Experimental results

Ce (Fm-3m, α, A1 (fcc)) by measurement -> unit cell a = 4.83 Å
NaCa2Mg5Si7BO22F2 (fluor-boron-edenite, monoclinic amphibole) by measurement -> unit cell a = 9.81 Å, b = 17.96 Å, c = 5.27 Å
K2PtCl6 (Fm-3m) by measurement -> unit cell a = 9.74 Å
KSr2Nb5O15 (tetragonal potassium tungsten bronze-type) by measurement -> unit cell a = 12.47 Å, c = 3.94 Å